Laboratory data

composition & method & density [g/cm³] \\
\hline
Mn3O3.901 (hausmannite (tetragonally distorted spinel), oxygen-deficient, 296 K) & experiment & 4.8 \\
Yb (bcc) & experiment & 6.5 \\
CsO2 (tetragonal, 298 K) & experiment & 3.8 \\
Pt (bulk, 298 K) & experiment & 21 \\
K3Li2Nb5O15 (tungsten bronze) & experiment & 4.3 \\
LiCa4(BN2)3 (cubic) & experiment & 2.6 \\
Gd2O2S (Pr,Ce- or Tb(Ce)-doped scintillator) & experiment & 7.3 \\
FeCr2S4 (zolenskyite) & experiment & 4.1 \\